Some typical values of the band gap are 0 eV for Y3Pt4Ge13 and 0 eV for YNiGe3.